Experiment gives Np (Im-3m, γ, bcc (A2), phase stable 540 to 640 C) a unit cell of a = 3.52 Å.
Experiment gives Si3N4 (β, hexagonal) a unit cell of a = 7.607 Å, c = 2.909 Å.
Experiment gives Na2PtF6 (powder, hexagonal) a unit cell of a = 9.41 Å, c = 5.16 Å.
Experiments find that SiC (2H) has a unit cell of a = 3.076 Å, c = 5.048 Å.